YVO4 (phosphor host, Eu activated) by measurement -> band gap 3.7 eV
ZnTe (cubic (-43m)) by measurement -> band gap 2.27 eV
CdS (P63mc, wurtzite, direct, 300 K) by measurement -> band gap 2.49 eV
HgS (trigonal) by measurement -> band gap 2.3 eV
CdTe (extrapolated to 0 K, Varshni fit, 0 K) by measurement -> band gap 1.61 eV
MnSe (Fm-3m, NaCl type) by measurement -> band gap 2.5 eV
Si (0 K value from temperature-dependence fit, 0 K) by measurement -> band gap 1.17 eV
GeSbBiTe4 by measurement -> band gap 0.2 eV
Sr3(SnOSe3)(CO3) (orthorhombic) by measurement -> band gap 3.46 eV
ZnS (F-43m, zincblende, direct, 0 K) by measurement -> band gap 3.91 eV
Cs3Sb (cubic, approximately NaTl type, p-type) by measurement -> band gap 1.6 eV
Cr2O3 by measurement -> band gap 3.4 eV
InSb (direct at Gamma, 0 K) by measurement -> band gap 0.24 eV
In0.11Ga0.89N (film, from A1(LO) resonance profile; composition inhomogeneous, resonant Raman scattering, 298 K) by measurement -> band gap 3.15 eV
GaN (P63mc, film, wurtzite, homoepitaxial layer, low temperature) by measurement -> band gap 3.5 eV
Cs4Sn5S12 (orthorhombic) by measurement -> band gap 2.3 eV